Measured properties

formula, source, melting point [°C]
Na2CrO4(H2O)10, measured, 18
Hg3Te2Cl2, measured, 626
TeF4, measured, 130
B4H10, measured, -121
CsF, measured, 697
KPO3, measured, 813
PbO, measured, 897
TiO2, measured, 1900
Pt0.756Pd0.244 (15 wt% Pd), measured, 1750
SiCl4, measured, -68
Pt (99.9% purity), measured, 1770
"Ge2As2Te5 (trigonal, incongruent)", measured, 449
MgSiO3, measured, 1560
Au0.572Ag0.378Pt0.050, measured, 1100
InI3, measured, 208
"Rh (Fm-3m, fcc)", measured, 1960
K3Mn2Cl7 (incongruent), measured, 438
"NaBO2(H2O)4 (triclinic, incongruent, melts in its water of crystallization, approximate)", measured, 54
"Al6Si2O13 (mullite, congruent)", measured, 1850
Cs2ZrF6 (incongruent), measured, 630
"Lu2O3 (Ia-3, cubic)", measured, 2490
BaSe (cubic), measured, 1780
Zr3Si, measured, 1650